{"formula": "KH2PO4 (at 633 nm, tetragonal (-42m), along c)", "source": "lab-measured", "refractive index": 1.4669}
{"formula": "MnO (at 671 nm, manganosite)", "source": "lab-measured", "refractive index": 2.16}
{"formula": "Si3N4 (at 589 nm, α, depends strongly on additives or impurities, greatest principal value)", "source": "lab-measured", "refractive index": 2.11}
{"formula": "FeSiO3 (at 589 nm, clinoferrosilite, least principal value)", "source": "lab-measured", "refractive index": 1.763}
{"formula": "Al2O3 (R-3c, at 589 nm, corundum, average over directions)", "source": "lab-measured", "refractive index": 1.765}
{"formula": "GaAs (at 1150 nm)", "source": "lab-measured", "refractive index": 3.42}
{"formula": "GaAs (film, at 5000 nm)", "source": "lab-measured", "refractive index": 3.2}
{"formula": "Al2Si4O10(OH)2 (pyrophyllite, middle principal value)", "source": "lab-measured", "refractive index": 1.58}
{"formula": "PbSe (film, at 8000 nm)", "source": "lab-measured", "refractive index": 4.78}
{"formula": "Li (at 488 nm)", "source": "lab-measured", "refractive index": 0.217}
{"formula": "SnO2", "source": "lab-measured", "refractive index": 2.1}
{"formula": "KI (at 546 nm, 293 K)", "source": "lab-measured", "refractive index": 1.6731}